Laboratory data

Experiments find that Si (Fd-3m, diamond cubic, infrared) has a refractive index of 3.5. Experiments find that NH4Fe3H8(PO4)6(H2O)6 (at 589 nm, in the basal plane) has a refractive index of 1.6. Experiments find that CoSi2 has a refractive index of 3.1. Experiment gives GaAs0.75P0.25 (polycrystal, at 780 nm, Se- or Te-doped, n~1e18 cm-3, 300 K) a refractive index of 3.5. Experiments find that MgCl2 (at 589 nm, chloromagnesite, in the basal plane) has a refractive index of 1.7. Experiments find that TiO2 (film, at 2500 nm, indicative, varies with preparation) has a refractive index of 2.2. Experiments find that LiAlSi2O6 (at 589 nm, spodumene, natural gem, least principal value) has a refractive index of 1.7. Experiment gives Li2SiO3 (at 589 nm, in the basal plane) a refractive index of 1.6. Experiments find that MoSi2 (along c) has a refractive index of 4.7. Experiments find that Ba2SiO4 (Pnma, at 589 nm, greatest principal value) has a refractive index of 1.8. Experiments find that MoS2 (monolayer, visible) has a refractive index of 4.4. Experiments find that CaAl2Si2O8 (at 589 nm, anorthite, plagioclase An 90-100, middle principal value) has a refractive index of 1.6.